Reported measurements

compound & method & linear thermal expansion coefficient [10⁻⁶/K] \\
\hline
ThSiO4 (α, tetragonal, along c, 873 K) & experiment & 18 \\
CuCl (F-43m, powder, zincblende, 293 to 393 K) & experiment & 17 \\
WSi2 (300 to 700 K) & experiment & 6.2 \\
Zn (273 to 373 K) & experiment & 26 \\